Experimental results

composition	activation energy of diffusion (experimental) [eV]
GaAs (rapid thermal processing, ZnO-doped film source, for Zn, 873 to 973 K)	2.2
AlSb (for Cu)	0.36
Al (Fm-3m, fcc, for Al)	1.5
GaAs (for Sn, 1073 to 1273 K)	2
Pd77.5Cu6Si16.5 (amorphous, metallic glass, pre-annealed near Tg, for Au)	1.7
Si (intrinsic, for Si)	5.1
Cd (for Cd)	0.8
GaAs (surface alloying, for Se)	4.2
MgO (for Sr, 1273 to 1873 K)	2.9
Al2O3 (R-3c, α (corundum), intrinsic, for O)	6.4
La2NiO4 (K2NiF4 type, oxygen-excess La2NiO4+d, for O, along c)	0.22
Si (intrinsic, singly negative vacancy term, for Si)	4.5
KCl (anion diffusion via vacancy pairs only, from fit to tracer diffusion in divalent-doped crystals, for Cl)	2.5
Fe (Fm-3m, γ, for N)	1.5
InAs (for Ag)	0.26
Fe (for V, 1058 to 1172 K)	2.8